Cu3GdS3 ($E_g$ = 1.62 eV) is a semiconductor.

Consider Li3CuO3, which has a bandgap of approximately 0.88 eV.